compound	formation enthalpy (lab-measured) [kJ/mol]
S (β monoclinic, 298 K)	0.33
RbI (298 K)	-328